According to lab measurements, UPt3 (upper of two zero-field transitions) has a superconducting temperature of 0.55 K.
According to lab measurements, NbC0.977 (Fm-3m, NaCl type) has a superconducting temperature of 11 K.
According to lab measurements, YBa2Cu3O6.4 (orthorhombic) has a superconducting temperature of 25 K.
According to lab measurements, NdO0.85FeAs (1111) has a superconducting temperature of 46 K.
According to lab measurements, IrNb has a superconducting temperature of 7.9 K.
According to lab measurements, CeCu2Si2 has a superconducting temperature of 0.51 K.
According to lab measurements, ErBa2Cu3O7 (Pmmm, ceramic, orthorhombic YBa2Cu3O7 type, zero resistance) has a superconducting temperature of 90 K.
In the laboratory, HgBa2CuO4.101 shows a superconducting temperature of 93 K.
In the laboratory, TiV0.89 (disordered solid solution) shows a superconducting temperature of 6.9 K.
In the laboratory, (V0.998La0.002)3Si (Pm-3n, Cr3Si type) shows a superconducting temperature of 16 K.
In the laboratory, RbOs2O6 shows a superconducting temperature of 6.3 K.
In the laboratory, Nb3Ge (approximate value) shows a superconducting temperature of 23 K.
In the laboratory, MoRe (P42/mnm, D8b) shows a superconducting temperature of 6 K.
According to lab measurements, Re20Nb20Hf20Zr20Ti20 (Im-3m, bcc, arc-melted, nominal composition) has a superconducting temperature of 5.3 K.
In the laboratory, Tl2Ba2CuO6 (Tl-2201) shows a superconducting temperature of 85 K.
According to lab measurements, PbSr2Ca2Cu3O9 (Pb-1223, highest reported, ideal formula) has a superconducting temperature of 122 K.
In the laboratory, YS (Fm-3m, NaCl type) shows a superconducting temperature of 1.9 K.
According to lab measurements, Ge13Lu3Ru4 (cP40 (Pr3Rh2Sn13)) has a superconducting temperature of 2.3 K.
According to lab measurements, FeSe0.5Te0.5 has a superconducting temperature of 19 K.
In the laboratory, SiC (polycrystal, 1.9e+21 carriers per cm³, heavily boron-doped, p-type; mixed 3C and 6H sample with unreacted Si) shows a superconducting temperature of 1.4 K.
In the laboratory, K3C60 (optimum Tc) shows a superconducting temperature of 20 K.
In the laboratory, PdTe2.1 (C6) shows a superconducting temperature of 1.9 K.
According to lab measurements, Hg0.5Bi0.5Sr2Ca0.65Y0.35Cu2O6 (1212, onset, as-synthesised) has a superconducting temperature of 95 K.
According to lab measurements, Nb3Ge (A-15) has a superconducting temperature of 23 K.